Experiment gives LuFeO3 (orthorhombic distorted perovskite, canted antiferromagnet, printed as Curie temperature) a Néel temperature of 622 K.

Experiment gives UO2 (approximate, from susceptibility anomaly) a Néel temperature of 30 K.

Experiments find that CeB6 (Pm-3m, antiferroquadrupolar order sets in first at 3.2 K) has a Néel temperature of 2.3 K.

Experiment gives FePS3 a Néel temperature of 118 K.